Q: What bond length has been measured for AgI (low-temperature tetrahedral modification, for Ag-I)?
A: 2.81 Å.

Task: give the experimental result for CuF2 (four shorter bonds, for Cu-F).
Answer: bond length 1.93 Å

Task: give the experimental result for SeNb2F14 (P21/c, shortest of several Nb-F distances, terminal F, for Nb-F).
Answer: bond length 1.78 Å

Q: What bond length has been measured for LiBH4 (powder, longest B-H bond, deuterated 7Li11BD4 sample, no libration correction, for B-H, 3.5 K)?
A: 1.225 Å.